Values from experiment

- SiO2 (amorphous, 298 K): Poisson's ratio (experimental) 0.19
- Al2O3 (R-3c, ceramic, α, 99.9% pure, 3.96 g/cm3, grain size 1-6 um): Poisson's ratio (experimental) 0.22
- CdI2 (P-3m1, CdI2 type, Hill average from single-crystal constants, 298 K): Poisson's ratio (experimental) 0.305
- AgCl0.566Br0.434 (Fm-3m, rock salt, Hill average of single-crystal constants, 298 K): Poisson's ratio (experimental) 0.405
- InAs (along [001]): Poisson's ratio (experimental) 0.35
- Ge (298 K): Poisson's ratio (experimental) 0.207
- WC (298 K): Poisson's ratio (experimental) 0.24
- KCl (sylvite, isotropic polycrystal average): Poisson's ratio (experimental) 0.27
- Mn2SiO4 (isotropic, derived from measured elastic moduli, 400 K): Poisson's ratio (experimental) 0.315
- Al2O3 (ceramic, translucent alumina, commercial grade): Poisson's ratio (experimental) 0.22
- Au (Fm-3m, fcc, 293 K): Poisson's ratio (experimental) 0.425
- Tm (P63/mmc, hcp, 300 K): Poisson's ratio (experimental) 0.213
- Ca5(PO4)3F (fluorapatite): Poisson's ratio (experimental) 0.27
- Sr (Fm-3m, fcc): Poisson's ratio (experimental) 0.284
- Al0.1CoCrFeNi (polycrystal, fcc, cold-rolled 50%, textured, along transverse direction): Poisson's ratio (experimental) 0.3
- NaI (polycrystal, cubic, polycrystalline average calculated from single-crystal elastic data, 293 K): Poisson's ratio (experimental) 0.27
- Mg (polycrystal, as-extruded, textured, shear polarised along extrusion direction, 298 K): Poisson's ratio (experimental) 0.271
- Pt0.697Ir0.303 (298 K): Poisson's ratio (experimental) 0.346
- Al2O3: Poisson's ratio (experimental) 0.207
- ZnSe: Poisson's ratio (experimental) 0.29
- Al2O3 (R-3c, α, 296 K): Poisson's ratio (experimental) 0.29
- AlN (P63mc, ceramic, wurtzite): Poisson's ratio (experimental) 0.23
- Al (298 K): Poisson's ratio (experimental) 0.31
- Cu0.7Zn0.3 (polycrystal, brass, nominal 30% Zn, 293 K): Poisson's ratio (experimental) 0.35
- Na (polycrystal): Poisson's ratio (experimental) 0.32
- KBr0.22I0.78 (Fm-3m, rock salt, Hill average of single-crystal constants, 300 K): Poisson's ratio (experimental) 0.282
- KI (Fm-3m, polycrystal, NaCl structure, Voigt-Reuss-Hill average of single-crystal constants, 298 K): Poisson's ratio (experimental) 0.29
- Ni (Fm-3m, fcc): Poisson's ratio (experimental) 0.312
- Cu (approximate value): Poisson's ratio (experimental) 0.32
- ZnS (polycrystal, multispectral grade, vapor deposited, 298 K): Poisson's ratio (experimental) 0.32
- Ca: Poisson's ratio (experimental) 0.305
- Fe (Im-3m, α): Poisson's ratio (experimental) 0.291